{"formula": "Mg1.9V3O8 (monoclinic)", "source": "measured", "density [g/cm³]": 3.37}
{"formula": "Cu31S16 (P21/c, djurleite, X-ray density)", "source": "measured", "density [g/cm³]": 5.73}
{"formula": "MnAl2O4", "source": "measured", "density [g/cm³]": 4.04}
{"formula": "Mg (P63/mmc, hcp, 99.9% Mg, given as specific gravity, 293 K)", "source": "measured", "density [g/cm³]": 1.738}
{"formula": "Al2O3 (ceramic, α, sintered, near theoretical density)", "source": "measured", "density [g/cm³]": 3.9}
{"formula": "Ni0.9384Cr0.0616 (furnace-cooled from 1273 K, 293 K)", "source": "measured", "density [g/cm³]": 8.92}
{"formula": "SrCu2(BO3)2 (tetragonal)", "source": "measured", "density [g/cm³]": 4.1}
{"formula": "Ca(VO)(Si4O10)(H2O)4 (Cmc21, pentagonite, calculated from X-ray cell)", "source": "measured", "density [g/cm³]": 2.33}
{"formula": "Ti5Si3", "source": "measured", "density [g/cm³]": 4.315}
{"formula": "ThB4", "source": "measured", "density [g/cm³]": 8.45}
{"formula": "NaBeSi3O7(OH) (C2/c, eudidymite, from X-ray cell)", "source": "measured", "density [g/cm³]": 2.56}
{"formula": "Mg(ClO4)2(H2O)6", "source": "measured", "density [g/cm³]": 1.97}
{"formula": "Ag (specific gravity)", "source": "measured", "density [g/cm³]": 10.5}
{"formula": "FeCl3", "source": "measured", "density [g/cm³]": 2.904}
{"formula": "Cu5(VO4)2O2 (P21/c, stoiberite, calculated from X-ray cell)", "source": "measured", "density [g/cm³]": 4.96}
{"formula": "BaAl4", "source": "measured", "density [g/cm³]": 3.54}
{"formula": "KZn4Ga5Se12 (calculated from lattice parameters)", "source": "measured", "density [g/cm³]": 4.908}
{"formula": "RuAs2 (Pnnm, marcasite, from X-ray cell)", "source": "measured", "density [g/cm³]": 8.25}
{"formula": "CaMgSi2O6 (C2/c, diopside, given as specific gravity)", "source": "measured", "density [g/cm³]": 3.3}
{"formula": "CdGeP2 (I-42d, chalcopyrite)", "source": "measured", "density [g/cm³]": 4.48}
{"formula": "Os (293 K)", "source": "measured", "density [g/cm³]": 22.53}
{"formula": "V11Ge8 (orthorhombic)", "source": "measured", "density [g/cm³]": 6.99}
{"formula": "NH4NO3 (Pmmn, ammonia-niter, orthorhombic, synthetic)", "source": "measured", "density [g/cm³]": 1.72}
{"formula": "UB4 (P4/mbm, ThB4 type)", "source": "measured", "density [g/cm³]": 9.32}
{"formula": "Be3Al2Si6O18 (beryl (emerald), natural emerald, Cr-bearing, typical value)", "source": "measured", "density [g/cm³]": 2.71}
{"formula": "Y3Al5O12 (Nd-doped, 1.4e20 per cm3, 294 K)", "source": "measured", "density [g/cm³]": 4.554}
{"formula": "SrTiO3", "source": "measured", "density [g/cm³]": 5.1}
{"formula": "PbBr2 (Pnma, orthorhombic, calculated density, presumably from X-ray cell)", "source": "measured", "density [g/cm³]": 6.71}
{"formula": "OsBiSe (P21/c, arsenopyrite type, 298 K)", "source": "measured", "density [g/cm³]": 12.54}
{"formula": "CoSi2 (cubic)", "source": "measured", "density [g/cm³]": 4.94}
{"formula": "B (β, 293 K)", "source": "measured", "density [g/cm³]": 2.34}
{"formula": "Li(N2H5)SO4 (Pna21)", "source": "measured", "density [g/cm³]": 1.966}